Reported measurements

Q: What melting point has been measured for Dy2Sn3Se9 (incongruent)?
A: 650 °C.

Q: What melting point has been measured for Na2Mn2S3 (incongruent, approximate)?
A: 780 °C.

Q: What melting point has been measured for CdSiO3?
A: 1240 °C.

Task: give the experimental result for ZnCl2(H2O)2.5.
Answer: melting point 13 °C

Q: What melting point has been measured for Bi4Ge3O12?
A: 1050 °C.

Task: give the experimental result for NiTi (near-equiatomic alloy).
Answer: melting point 1310 °C

Task: give the experimental result for Cu2GeSe3 (diamond type).
Answer: melting point 770 °C

Task: give the experimental result for VSi2 (P6222, C40, congruent).
Answer: melting point 1677 °C

Task: give the experimental result for Pt0.899Ir0.101 (solidus temperature).
Answer: melting point 1780 °C

Q: What melting point has been measured for In?
A: 156.6 °C.

Task: give the experimental result for Cs3LaCl6 (β).
Answer: melting point 777 °C

Q: What melting point has been measured for K2NaAlF6?
A: 952 °C.

Task: give the experimental result for BiF3.
Answer: melting point 725 °C

Q: What melting point has been measured for TeO2 (α)?
A: 733 °C.

Task: give the experimental result for KPb2Cl5.
Answer: melting point 448 °C

Task: give the experimental result for SrTiO3 (Pm-3m, cubic perovskite).
Answer: melting point 2080 °C